Values from experiment

composition	melting point (measured) [°C]
Al(BrO3)3(H2O)9	62
Bi2O3 (δ (cubic, defect fluorite))	804
Cd3Sb2	421
LuCl3 (C2/m, Ce-doped, 10 mol%)	925
Sm2O3	2269
Ag2FeSnS4 (incongruent)	649
Ag4Hg3In6Te14 (tetragonal, congruent)	670
NH3 (P213, cubic, D0_1)	-77.73
LiClO4(H2O)1 (congruent melting of hydrate)	149
CdSe (hexagonal)	1258
CsCl (β)	646
Cs0.46Sn2.46Bi11.54Se20 (monoclinic, congruent)	668
PbTe (cubic, congruent, from phase diagram)	924
Ar (solid)	-189.38
Lu2O3	2490
La2Au (incongruent)	665
Pb2P2Te6	406
SiAs	1083
VSi2 (congruent)	1680
Bi2Sr2CaCu2O8 (film, Bi-2212, partial melting, DTA peak, thick film on silver, cation ratio 2.09:2.03:0.78:2.11, in 100% O2)	889.5
Cu3BiS3 (incongruent)	527
PbCrO4 (with evolution of oxygen)	844
CrMnFeCoNi (fcc)	1284
Br (solid, triple point)	-7.25